Measured properties

- TiO2 (amorphous, 298 K): formation enthalpy (experimental) -207 kcal/mol
- AlN (291 K): formation enthalpy (experimental) -80 kcal/mol
- LaSn3 (Pm-3m, AuCu3 type, 298 K): formation enthalpy (experimental) -60.25 kcal/mol
- Co (β, fcc, relative to α hexagonal Co, 298 K): formation enthalpy (experimental) 0.11 kcal/mol